Magnesium silicon phosphide (E_g = 2.03 eV) is a semiconductor.

For cadmium silicon diarsenide (CdSiAs2), the band gap is 1.55 eV.